Band-gap energy
- CuCrSnSe₄: 0.5 eV
- K₂Cr₃As₃: 0 eV
- chromium heminitride (Cr₂N): 0 eV
- CuSnCrS₄: 0.9 eV